Experimental results

Fe (Fm-3m, γ, for N) | measured | diffusion prefactor D0 0.033 cm²/s
Mo (for H, 848 to 1253 K) | measured | diffusion prefactor D0 0.059 cm²/s
Fe (α, paramagnetic, for Fe, 1082 to 1174 K) | measured | diffusion prefactor D0 1.7 cm²/s
Si (for As) | measured | diffusion prefactor D0 0.066 cm²/s
Ti (Im-3m, β, for Mo, 1673 to 1923 K) | measured | diffusion prefactor D0 0.04 cm²/s
Nb0.35U0.65 (polycrystal, for Nb, 1323 to 1493 K) | measured | diffusion prefactor D0 0.031 cm²/s
Si (for Bi) | measured | diffusion prefactor D0 1.1 cm²/s
SiO2 (amorphous, film, ion implanted, N2, for As) | measured | diffusion prefactor D0 67 cm²/s